In the laboratory, AlN (F-43m, zincblende) shows a zone-centre TO phonon of 651 cm⁻¹.

In the laboratory, GaInP2 (disordered zincblende alloy, lower of two TO modes, random alloy, approximate) shows a zone-centre TO phonon of 330 cm⁻¹.

According to lab measurements, C (Fd-3m, diamond, first-order Raman line, corrected peak position) has a zone-centre TO phonon of 1332.5 cm⁻¹.

According to lab measurements, CdSe (P63mc, wurtzite, E1) has a zone-centre TO phonon of 172 cm⁻¹.

According to lab measurements, AlN (P63mc, wurtzite, E1, 300 K) has a zone-centre TO phonon of 670 cm⁻¹.

In the laboratory, CdS (P63mc, wurtzite, E1) shows a zone-centre TO phonon of 242 cm⁻¹.

In the laboratory, In0.53Ga0.47As (F-43m, zincblende, InAs-type mode, 298 K) shows a zone-centre TO phonon of 229 cm⁻¹.

In the laboratory, NaBr (Fm-3m, NaCl type) shows a zone-centre TO phonon of 137 cm⁻¹.

In the laboratory, In0.53Ga0.47As (F-43m, polycrystal, zincblende, InAs-type mode, 298 K) shows a zone-centre TO phonon of 228 cm⁻¹.

In the laboratory, InSb (cubic) shows a zone-centre TO phonon of 185 cm⁻¹.

According to lab measurements, RbBr (Fm-3m, NaCl structure, 80 K) has a zone-centre TO phonon of 94 cm⁻¹.

In the laboratory, GaN (P63mc, wurtzite, E1, low temperature) shows a zone-centre TO phonon of 560 cm⁻¹.

In the laboratory, KBr (400 K) shows a zone-centre TO phonon of 111 cm⁻¹.

In the laboratory, Ga0.508In0.492P (film, InP-like mode, partially ordered alloy, 298 K) shows a zone-centre TO phonon of 328 cm⁻¹.

In the laboratory, SiC (ZnS structure) shows a zone-centre TO phonon of 793 cm⁻¹.

In the laboratory, LiCl shows a zone-centre TO phonon of 221 cm⁻¹.

In the laboratory, PbTe (300 K) shows a zone-centre TO phonon of 32.2 cm⁻¹.

According to lab measurements, YbS (300 K) has a zone-centre TO phonon of 195 cm⁻¹.

In the laboratory, GaAs (1.8e+17 carriers per cm³, n-type; lower of two optical phonon peaks, 300 K) shows a zone-centre TO phonon of 272 cm⁻¹.

According to lab measurements, PbTe (Fm-3m, NaCl type) has a zone-centre TO phonon of 32 cm⁻¹.

According to lab measurements, InP (table mostly at 300 K) has a zone-centre TO phonon of 303 cm⁻¹.

According to lab measurements, ZnS0.6Se0.4 (Se-like (ZnSe-like) mode of two-mode mixed crystal) has a zone-centre TO phonon of 215 cm⁻¹.

According to lab measurements, InN (P63mc, wurtzite, A1, 300 K) has a zone-centre TO phonon of 447 cm⁻¹.

In the laboratory, GaAs shows a zone-centre TO phonon of 268.6 cm⁻¹.